Measured properties

formula & method & elastic constant C33 [GPa] \\
\hline
ZnO (zincite, 293 K) & experiment & 221 \\
SbSI (paraelectric (phase I), constant electric displacement, 295 K) & experiment & 49.5 \\
Bi (301 K) & experiment & 38.1 \\
SiO2 (α-quartz, constant electric field, adiabatic, 300 K) & experiment & 106.2 \\
Fe2SiO4 (550 K) & experiment & 227.5 \\
Sb (295 K) & experiment & 45 \\
C (graphite) & experiment & 40.8 \\
YLiF4 (tetragonal, 298 K) & experiment & 156 \\
Fe2SiO4 (fayalite, 300 K) & experiment & 234.7 \\
Ca(OH)2 (P-3m1, portlandite) & experiment & 32.6 \\
GaS & experiment & 36 \\
Bi (adiabatic, 301 K) & experiment & 38.1 \\
BaSO4 (barite, 298 K) & experiment & 104 \\
HIO3 (orthorhombic, 298 K) & experiment & 43.59 \\
TeO2 (tetragonal, 298 K) & experiment & 105.71 \\
Ti (P63/mmc, hcp, 4 K) & experiment & 191 \\